Reported measurements

compound	isomer shift (measured) [mm/s]
FeOOH (beta, relative to metallic Fe; magnetically split, for Fe)	0.51
CuFeS2 (powder, chalcopyrite, relative to alpha-iron; in 15 min leach residue, for Fe, 300 K)	0.36
FeNb0.6W0.4O4 (Fe2+ doublet, relative to Rh matrix, for Fe, 77 K)	1.1
NpCl4 (237Np, against NpO2(UO2) source, for Np, 4.2 K)	2.2